Experimental results

When Fe3(PO4)2(H2O)4 (Fe site 1, for Fe, 4.2 K) is measured, the quadrupole splitting is 2.5 mm/s.

When BaFe11MnO19 (hexaferrite, 2a site, for Fe, 80 K) is measured, the quadrupole splitting is 0.57 mm/s.